BiOIO3 (powder, indirect, hydrothermal photocatalyst powder, UV-vis diffuse reflectance Tauc) by measurement -> optical gap 3.27 eV
HfSe3 (ZrSe3 type, diffuse reflectance spectroscopy) by measurement -> optical gap 1.02 eV
Cu2ZnSn(S0.25Se0.75)4 (film, kesterite, solar cell absorber, S/(S+Se) ratio by EDS, external quantum efficiency) by measurement -> optical gap 1.1 eV
TiO2 (I41/amd, film, anatase, sputtered, undoped) by measurement -> optical gap 3.4 eV
SnO2 (amorphous, approximate value) by measurement -> optical gap 4.0 eV
ZnO (P63mc, film, wurtzite, direct, nanostructured polycrystalline film, optical absorption) by measurement -> optical gap 3.01 eV
CuInSe2 (film, polycrystalline device absorber layer) by measurement -> optical gap 1.0 eV
GeSe2 (amorphous, 298 K) by measurement -> optical gap 2.1 eV
Cu2O (film, direct, electrodeposited, reflectance and transmittance) by measurement -> optical gap 2.1 eV
YH3 (hexagonal) by measurement -> optical gap 2.63 eV
Ga2O3 (C2/m, (100) face, β, UV transmission) by measurement -> optical gap 4.7 eV
CdO (film, direct, chemical bath deposited, sample Z) by measurement -> optical gap 2.05 eV
BiOBr (powder, microspheres assembled from nanosheets) by measurement -> optical gap 2.54 eV
Mg0.14Zn0.86O (film, wurtzite, direct, MOCVD film on sapphire, transmittance) by measurement -> optical gap 3.64 eV
In2O3 (film, 6.5e+20 carriers per cm³, Sn-doped (ITO), indirect, from alpha^1/2 plot, Burstein-Moss shifted, approximate, optical absorption) by measurement -> optical gap 3.4 eV
La10S14O (I41/acd, β) by measurement -> optical gap 2.69 eV